| compound | formation enthalpy [kJ/mol], measured |
|---|---|
| YbF3 (orthorhombic, 298 K) | -1655 |
| DyCl3 (beta, 298 K) | -1000 |